Measurements on Fe (α, along [100]) yield a shear modulus of 118 GPa.
Measurements on LiF (treated as isotropic solid) yield a shear modulus of 51.5 GPa.